Laboratory data

compound & method & Grüneisen parameter \\
\hline
Ag (Fm-3m, fcc, 293 K) & experiment & 2.4 \\
S (orthorhombic, 298 K) & experiment & 1 \\
Zr0.91Y0.18O2.09 (yttria-stabilised zirconia, 293 K) & experiment & 1.7 \\
Kr (solid) & experiment & 2.8 \\